Laboratory data

- SmN: unit cell (experimental) a = 5.04 Å
- In(SCN)3 (cubic): unit cell (experimental) a = 12 Å